Measured properties

In the laboratory, GeO2 (quartz form, 298 K) shows a standard entropy of 13.21 cal/(mol K).
In the laboratory, NbCr2 (298 K) shows a standard entropy of 19.97 cal/(mol K).
According to lab measurements, Al2SiO5 (P-1, kyanite, 298 K) has a standard entropy of 20.02 cal/(mol K).
In the laboratory, InAs (298 K) shows a standard entropy of 17.85 cal/(mol K).
In the laboratory, Fe0.95O (wüstite, 298 K) shows a standard entropy of 13.4 cal/(mol K).
In the laboratory, UO3 (probably form III, 298.1 K) shows a standard entropy of 23.57 cal/(mol K).
In the laboratory, Cu (298 K) shows a standard entropy of 7.92 cal/(mol K).
According to lab measurements, Al6Si2O13 (mullite, 298.15 K) has a standard entropy of 60.8 cal/(mol K).
According to lab measurements, Ag2S (β, 298 K) has a standard entropy of 35.9 cal/(mol K).
According to lab measurements, BaMoO4 (298 K) has a standard entropy of 35.4 cal/(mol K).
In the laboratory, Fe3O4 (298 K) shows a standard entropy of 36.2 cal/(mol K).
According to lab measurements, Pb (Fm-3m, fcc, 298 K) has a standard entropy of 15.51 cal/(mol K).
According to lab measurements, MoSi2 (298 K) has a standard entropy of 15.539 cal/(mol K).
According to lab measurements, Mg2SiO4 (Pnma, forsterite, 298 K) has a standard entropy of 22.75 cal/(mol K).
In the laboratory, Mg3Al2(SiO4)3 (Ia-3d, garnet, 298 K) shows a standard entropy of 63.6 cal/(mol K).
According to lab measurements, Na2Si2O5 (298 K) has a standard entropy of 39.4 cal/(mol K).
In the laboratory, NbC (298 K) shows a standard entropy of 8.9 cal/(mol K).
In the laboratory, LaAl2 (298 K) shows a standard entropy of 23.6 cal/(mol K).
According to lab measurements, Nd2S3 (298 K) has a standard entropy of 44.9 cal/(mol K).
In the laboratory, HgS (red, 298 K) shows a standard entropy of 19.8 cal/(mol K).
According to lab measurements, LaCl3 (S(298.15 K) - S(0), 298.15 K) has a standard entropy of 32.88 cal/(mol K).
In the laboratory, Mn3Si (DO3, 298 K) shows a standard entropy of 24.8 cal/(mol K).
In the laboratory, RuO4 (298 K) shows a standard entropy of 35 cal/(mol K).
In the laboratory, ScCl3 (298 K) shows a standard entropy of 30.9 cal/(mol K).
In the laboratory, Co(OH)2 (298 K) shows a standard entropy of 22.3 cal/(mol K).
According to lab measurements, CdCO3 (otavite, 298 K) has a standard entropy of 23.3 cal/(mol K).
According to lab measurements, Ni3Al (Pm-3m, AuCu3 type, 298 K) has a standard entropy of 27.2 cal/(mol K).
In the laboratory, TaOCl3 (298 K) shows a standard entropy of 42.4 cal/(mol K).
According to lab measurements, Sb2O3 (A (low-temperature solid), 298 K) has a standard entropy of 31.7 cal/(mol K).
According to lab measurements, ZrC0.96 (S298 - S0, without zero-point entropy, 298 K) has a standard entropy of 7.93 cal/(mol K).
According to lab measurements, MgFe2O4 (magnesioferrite, inverse spinel, 298 K) has a standard entropy of 29.6 cal/(mol K).
In the laboratory, SrZrO3 (298 K) shows a standard entropy of 27.5 cal/(mol K).